Experimental results

compound & method & resistivity [μΩ cm] \\
\hline
Cu (film, lowest reported thin-film value, 295 K) & experiment & 1.6 \\
Cu0.0464Ni0.9536 (273 K) & experiment & 11.49 \\
Ti (residual resistivity subtracted, 150 K) & experiment & 16.6 \\
Bi (rhombohedral, 293 K) & experiment & 120 \\